As measured, Al2O3 (at 706.5 nm, ruby, Cr-doped (ruby), in the basal plane, 295 K) is found to have a refractive index of 1.8.
PbSO4 (at 589 nm, anglesite, greatest principal value) was studied experimentally, and its refractive index equals 1.9.
KCo(NH3)2(NO2)4 (at 589 nm, least principal value) was studied experimentally, and its refractive index equals 1.7.
TiO2 (film, at 500 nm, deposited on substrate at 350 C) was studied experimentally, and its refractive index equals 2.3.
As measured, Cu2(UO2)2V2O8(OH)2(H2O)6 (P21/c, at 589 nm, sengierite, greatest principal value) is found to have a refractive index of 1.9.
As measured, (ZrO2)0.89(Y2O3)0.11 (at 589.3 nm, cubic) is found to have a refractive index of 2.2.
Cr2O3 (at 589 nm, hexagonal, in the basal plane) was studied experimentally, and its refractive index equals 2.5.
As measured, CdTe (at 1000 nm, Irtran 6 material, 293 K) is found to have a refractive index of 2.8.
Fe7Si8O22F2 (at 589 nm, least principal value) was studied experimentally, and its refractive index equals 1.7.
As measured, Na16(Si4O6(OH)5)2(Si8O15(OH)6)(OH)10(H2O)28 (C2, at 589 nm, revdite, natural, Lovozero, middle principal value) is found to have a refractive index of 1.5.
(MgCO3)4Mg(OH)2(H2O)8 (at 589 nm, greatest principal value) was studied experimentally, and its refractive index equals 1.5.
CaFe3Si2O8(OH) (Pnma, at 589 nm, ilvaite, greatest principal value) was studied experimentally, and its refractive index equals 1.9.
RbH2PO4 (at 500 nm, in the basal plane) was studied experimentally, and its refractive index equals 1.5.
As measured, SiO2 (at 589 nm, quartz, least principal value, 293 K) is found to have a refractive index of 1.5.
As measured, Na2Fe(CN)5NO(H2O)2 (at 589 nm, greatest principal value) is found to have a refractive index of 1.6.
MgF2 (at 4000 nm) was studied experimentally, and its refractive index equals 1.3.
Zn4Si2O7(OH)2(H2O) (at 589 nm, hemimorphite) was studied experimentally, and its refractive index equals 1.6.
(NH4)2Ca(SO4)2(H2O) (at 589 nm, koktaite, least principal value) was studied experimentally, and its refractive index equals 1.5.
Na4P2O7(H2O)10 (single listed value) was studied experimentally, and its refractive index equals 1.5.
As measured, Al2SiO4F2 (at 589 nm, topaz, F end member, middle principal value) is found to have a refractive index of 1.6.
As measured, AgBr (at 588 nm, 299 K) is found to have a refractive index of 2.3.
As measured, Ge (at 2100 nm) is found to have a refractive index of 4.2.
As measured, GaAs (at photon energy near the band gap, 300 K) is found to have a refractive index of 3.7.
ErPO4 (at 589 nm, in the basal plane) was studied experimentally, and its refractive index equals 1.7.
As measured, PbMoO4 (I41/a, at 589 nm, wulfenite, in the basal plane) is found to have a refractive index of 2.4.
LiAlSiO4 (at 589 nm, high eucryptite, mean of principal indices) was studied experimentally, and its refractive index equals 1.5.
HIO3 (α, least principal value) was studied experimentally, and its refractive index equals 1.8.
SiO2 (at 589 nm, cation coordination 4, mean if anisotropic) was studied experimentally, and its refractive index equals 1.5.
CdTe (polycrystal, at 12000 nm, 298 K) was studied experimentally, and its refractive index equals 2.7.
SrSO4 (orthorhombic) was studied experimentally, and its refractive index equals 1.6.
As measured, MgCl2(H2O)6 (at 589 nm, bischofite, anisotropic crystal) is found to have a refractive index of 1.5.
CaCO3 (Pnma, at 589 nm, aragonite, greatest principal value) was studied experimentally, and its refractive index equals 1.7.